Experiment gives MgSO4(H2O)7 (epsomite, specific gravity) a density of 1.68 g/cm³.
Experiment gives CuSO4(H2O)5 (P-1, chalcanthite, artificial material) a density of 2.286 g/cm³.
Experiments find that La (α, hexagonal ABAC, 293 K) has a density of 6.174 g/cm³.
Experiment gives Ne (solid, 0 K) a density of 1.507 g/cm³.
Experiment gives Na3B6PO13 (orthorhombic) a density of 2.42 g/cm³.
Experiments find that K4Cu4OCl10 (C2/c, ponomarevite, calculated from X-ray cell) has a density of 2.72 g/cm³.
Experiment gives Mg5(BO3)Cl2(OH)5(H2O)4 (shabynite, measured specific gravity) a density of 2.32 g/cm³.
Experiments find that SrMoO3 (Pm-3m, cubic perovskite, theoretical density) has a density of 6.127 g/cm³.
Experiment gives UAl3 (Pm-3m, AuCu3 type) a density of 6.7 g/cm³.
Experiment gives Cu2FeGeS4 (tetragonal, experimental density) a density of 4.25 g/cm³.
Experiment gives BeSO4(H2O)4 (tetragonal, 283.65 K) a density of 1.713 g/cm³.
Experiment gives Mn4B (orthorhombic, theoretical density) a density of 6.87 g/cm³.
Experiments find that NaAlSi2O6 (jadeite) has a density of 3.42 g/cm³.
Experiment gives SrMoO4 (I41/a, scheelite) a density of 4.662 g/cm³.
Experiment gives SrN2O2(H2O)5 a density of 2.17 g/cm³.
Experiments find that BaSi2O5 (orthorhombic, 298 K) has a density of 3.7 g/cm³.